Experiments find that NaN3 (298 K) has a heat capacity of 77 J/(mol K). Experiment gives Cu (Fm-3m, fcc) a heat capacity of 24.48 J/(mol K). Experiments find that Fe3O4 (Fd-3m, spinel) has a heat capacity of 151 J/(mol K). Experiment gives S (Fddd, orthorhombic A16, 298 K) a heat capacity of 22.6 J/(mol K). Experiment gives Li (298 K) a heat capacity of 24.17 J/(mol K). Experiments find that CaNb2O6 (298.15 K) has a heat capacity of 171.8 J/(mol K). Experiments find that Zn (298 K) has a heat capacity of 25.47 J/(mol K). Experiment gives NaCl (approximate, at ordinary temperatures) a heat capacity of 51.4 J/(mol K). Experiment gives MnSO4(H2O)5 a heat capacity of 340 J/(mol K). Experiments find that Mg2SiO4 (wadsleyite, 300 K) has a heat capacity of 114.14 J/(mol K). Experiment gives SnCl2 (298 K) a heat capacity of 79 J/(mol K). Experiments find that Nb (298.15 K) has a heat capacity of 24.96 J/(mol K). Experiment gives KNO3 (273 K) a heat capacity of 90.55 J/(mol K). Experiment gives Fe (293 K) a heat capacity of 25.4 J/(mol K). Experiments find that InAs (F-43m, sphalerite, 300 K) has a heat capacity of 50.8 J/(mol K). Experiments find that Dy (mean over 0-100 C, 273 to 373 K) has a heat capacity of 27.6 J/(mol K). Experiments find that As (grey, 298 K) has a heat capacity of 24.7 J/(mol K). Experiments find that NaF (298 K) has a heat capacity of 48.86 J/(mol K). Experiments find that Ru (273 K) has a heat capacity of 23.26 J/(mol K). Experiments find that ZnS (sphalerite, 273 K) has a heat capacity of 43.8 J/(mol K). Experiments find that MoS2 (298 K) has a heat capacity of 63.56 J/(mol K). Experiments find that Gd3Sc2Ga3O12 (Nd,Cr-codoped) has a heat capacity of 388 J/(mol K). Experiment gives Pb (fcc, 273 to 373 K) a heat capacity of 26.9 J/(mol K). Experiment gives CrB2 (298.15 K) a heat capacity of 53.6 J/(mol K).